Laboratory data

Experiment gives Ba2MnWO6 (Fm-3m, double perovskite) a Néel temperature of 7.5 K.

Experiment gives FeF3 (α, rhombohedral) a Néel temperature of 365 K.

Experiment gives Mn0.3Fe0.7WO4 (upper of two listed values) a Néel temperature of 61 K.

Experiment gives BiCr0.9Ga0.1O3 (C2/c) a Néel temperature of 98 K.